Q: What unit cell has been measured for Na3V2(PO4)2F3 (orthorhombic)?
A: a = 9.03 Å, b = 9.04 Å, c = 10.75 Å.

Task: give the experimental result for Cu0.857Ge0.143 (P63/mmc, ξ, Mg type).
Answer: unit cell a = 2.58 Å, c = 4.21 Å

Q: What unit cell has been measured for Na0.50Nd4.50(SiO4)3O (P63/m, apatite)?
A: a = 9.54 Å, c = 7.03 Å.

Task: give the experimental result for Pu2Si3 (P6/mmm, β-PuSi2, AlB2 type (C32), approximate composition, AlB2-type subcell).
Answer: unit cell a = 3.88 Å, c = 4.08 Å

Task: give the experimental result for Pu2Ge3 (distorted AlB2 type).
Answer: unit cell a = 3.98 Å, c = 4.2 Å

Task: give the experimental result for Ag2Se (α, orthorhombic).
Answer: unit cell c = 7.76 Å

Task: give the experimental result for K2WO3Cl4 (powder, cubic).
Answer: unit cell a = 9.6 Å

Task: give the experimental result for CeCu2Si2 (I4/mmm, ThCr2Si2 type).
Answer: unit cell a = 4.11 Å, c = 9.93 Å

Q: What unit cell has been measured for SiO2 (coesite, 298 K)?
A: a = 7.17 Å, b = 7.17 Å.

Q: What unit cell has been measured for BaO2 (tetragonal)?
A: a = 5.35 Å.

Q: What unit cell has been measured for CdIn2Se4 (tetragonal, cell with a = 581.5 pm)?
A: c = 11.63 Å.

Task: give the experimental result for ScAlO3 (hexagonal R).
Answer: unit cell a = 13.07 Å, c = 17.05 Å

Task: give the experimental result for AgI (cubic).
Answer: unit cell a = 6.49 Å

Task: give the experimental result for La1.85Sr0.15Cu0.995Zn0.005O4 (powder).
Answer: unit cell a = 3.8 Å, c = 13.22 Å

Q: What unit cell has been measured for LiAl5O8 (spinel type)?
A: a = 7.93 Å.

Q: What unit cell has been measured for ThPu2 (orthorhombic, tentative indexing, approximate composition)?
A: a = 9.82 Å, b = 8.16 Å, c = 6.68 Å.